Values from experiment

Se (hexagonal, Voigt-Reuss-Hill average of measured single-crystal constants, 300 K) | measured | Poisson's ratio 0.27
Al (isotropic aggregate, 293 K) | measured | Poisson's ratio 0.345
MoSi2 (I4/mmm, tetragonal, about 95% dense, 5.966 g/cc, 298 K) | measured | Poisson's ratio 0.165
Mn (α-Mn) | measured | Poisson's ratio 0.24
Si3N4 (amorphous, film, LPCVD, residual tensile stress 1040 MPa) | measured | Poisson's ratio 0.13
SiC (ceramic, hot-pressed, 2% Al2O3 additive, Ceradyne 146A, 298 K) | measured | Poisson's ratio 0.16
Pt0.552Rh0.448 (30 wt% Rh, 1373 K) | measured | Poisson's ratio 0.352
CaF2 (fluorite, isotropic polycrystal average) | measured | Poisson's ratio 0.29
Fe0.92O (Fm-3m, rock salt, Hill average from single-crystal constants, 298 K) | measured | Poisson's ratio 0.383
Cu0.7Zn0.3 | measured | Poisson's ratio 0.331
La (polycrystal, 298 K) | measured | Poisson's ratio 0.29
Y2O3 | measured | Poisson's ratio 0.29
Cu (polycrystal, 293 K) | measured | Poisson's ratio 0.35
Si3N4 (ceramic, hot pressed) | measured | Poisson's ratio 0.27
Bi (polycrystal, 298 K) | measured | Poisson's ratio 0.3336
TiSi2 | measured | Poisson's ratio 0.24
SiC (ceramic, sintered, 1273 K) | measured | Poisson's ratio 0.157
Al2O3 (ceramic, α (corundum), 99.5% pure alumina) | measured | Poisson's ratio 0.21
RbBr (Fm-3m, rock salt, from stiffness constants, along [100]) | measured | Poisson's ratio 0.13
Si3N4 (ceramic, hot isostatically pressed) | measured | Poisson's ratio 0.29
Fe (approximate typical value) | measured | Poisson's ratio 0.27
C60 (3D-polymerized fullerite, ultrahard, quenched after synthesis at 13 GPa and 1670 K) | measured | Poisson's ratio 0.39
NaAl11O17 (β-Al2O3) | measured | Poisson's ratio 0.25
SiO2 (polycrystal, trigonal, isotropic average from single-crystal data, 293 K) | measured | Poisson's ratio 0.082